{"formula": "BaTiO3 (at 546 nm, tetragonal, in the basal plane, 298 K)", "source": "measured", "refractive index": 2.437}
{"formula": "InAs (film, at 3500 nm, evaporated film, substrate at 25 C)", "source": "measured", "refractive index": 4}
{"formula": "BaFe3(AsO4)2(OH)5(H2O) (at 589 nm, dussertite, Algeria material, along c)", "source": "measured", "refractive index": 1.85}
{"formula": "Mg3(BO3)2 (Pnnm, at 589 nm, kotoite, orthorhombic, greatest principal value)", "source": "measured", "refractive index": 1.6748}
{"formula": "RbAuCl4 (at 589 nm, least principal value)", "source": "measured", "refractive index": 1.752}
{"formula": "(UO2)2H2(SO4)3(H2O)5 (at 589 nm, greatest principal value)", "source": "measured", "refractive index": 1.586}
{"formula": "GaAs (at 800 nm)", "source": "measured", "refractive index": 3.679}
{"formula": "MgF2 (film, nominal, visible range)", "source": "measured", "refractive index": 1.38}
{"formula": "MnCO3 (at 589 nm, along c)", "source": "measured", "refractive index": 1.6}
{"formula": "K2S2O6 (at 347.15 nm, trigonal, in the basal plane)", "source": "measured", "refractive index": 1.4728}
{"formula": "SiO2 (at 794.8 nm, quartz, relative to air, along c, 288 K)", "source": "measured", "refractive index": 1.5474}
{"formula": "Sr0.6Ba0.4Nb2O6 (at 632.8 nm, bulk reference value, in the basal plane)", "source": "measured", "refractive index": 2.31}
{"formula": "Mg1.2Fe0.8SiO4 (Pnma, at 589 nm, olivine, least principal value)", "source": "measured", "refractive index": 1.711}
{"formula": "FeAsO4(H2O)2 (Pbca, at 589 nm, scorodite, greatest principal value)", "source": "measured", "refractive index": 1.814}
{"formula": "SiO2 (quartz, average index, visible light)", "source": "measured", "refractive index": 1.55}
{"formula": "SiO2 (amorphous, silica glass)", "source": "measured", "refractive index": 1.444}